CdMoTeO6 is a wide-gap material with a band gap of about 3.59 eV. The accepted value for the band gap of PbGd2Te4 is around 0.46 eV.